Experimental results

composition, source, Knoop hardness [kgf/mm²]
"BeO (ceramic, 99.5% BeO ceramic, specific gravity 2.88)", experimental, 1300
Al2O3 (single-crystal abrasive grain), experimental, 2276
"TiN (Fm-3m, NaCl type, load 0.1 kgf)", experimental, 1770
"AlN (ceramic, 500 g load, sintered with yttria)", experimental, 1200